As measured, Rb (300 K) is found to have a thermal conductivity of 58.2 W/(m K).
As measured, Sn (approximate value, 294 K) is found to have a thermal conductivity of 62.3 W/(m K).
As measured, Mg2Al4Si5O18 (ceramic, cordierite, commercial ceramic, density 2.40 g/cm3, zero porosity, 293 K) is found to have a thermal conductivity of 2 W/(m K).
As measured, PbO (polycrystal, 422 K) is found to have a thermal conductivity of 1.7 W/(m K).
As measured, Ag3CuS2 (polycrystal, maximum, plateau above 300 K; sample with some pores, uncertainty about 15%, 300 to 500 K) is found to have a thermal conductivity of 0.7 W/(m K).
As measured, Al (Fm-3m, cubic close-packed, 300 K) is found to have a thermal conductivity of 240 W/(m K).
As measured, LiCaAlF6 (P-31c, along c) is found to have a thermal conductivity of 5.1 W/(m K).
As measured, Cu3Sn (ε, 298 K) is found to have a thermal conductivity of 70.4 W/(m K).
SiC (300 K) was studied experimentally, and its thermal conductivity equals 111 W/(m K).
Au0.107Cu0.893 (373 K) was studied experimentally, and its thermal conductivity equals 113.97 W/(m K).
As measured, SrZrO3 (perovskite, 1273 K) is found to have a thermal conductivity of 2.1 W/(m K).
PrB6 (ceramic, lattice part, Wiedemann-Franz electronic part subtracted, hot-pressed sample, 298 K) was studied experimentally, and its thermal conductivity equals 7.11 W/(m K).
As measured, Al2O3 (R-3c, ceramic, corundum, sintered corundum, 673 K) is found to have a thermal conductivity of 7.95 W/(m K).
Al (99.5% purity, 373 K) was studied experimentally, and its thermal conductivity equals 222.1 W/(m K).
As measured, In (99.993%, 10 K) is found to have a thermal conductivity of 450 W/(m K).
BeO (1000 K) was studied experimentally, and its thermal conductivity equals 47 W/(m K).